{"formula": "NaNO2 (orthorhombic, along c)", "source": "measured", "static permittivity": 7.8}
{"formula": "TlI (orthorhombic, at 10 kHz, 293 K)", "source": "measured", "static permittivity": 21}
{"formula": "Bi0.7Na0.3Mg0.2Ti0.8O3 (film, perovskite, at 100 kHz, sol-gel polycrystalline film)", "source": "measured", "static permittivity": 392}
{"formula": "PbNb2O6 (commercial piezoelectric material)", "source": "measured", "static permittivity": 225}
{"formula": "Pb0.35Ca0.15La0.5Mg0.5Nb0.5O3 (ceramic, microwave frequency)", "source": "measured", "static permittivity": 50}
{"formula": "GaAs (cubic)", "source": "measured", "static permittivity": 14}
{"formula": "NH4H2AsO4 (tetragonal, paraelectric, constant strain (clamped), along c)", "source": "measured", "static permittivity": 13}
{"formula": "NaNbO3 (small alternating voltage, along b, 298 K)", "source": "measured", "static permittivity": 76}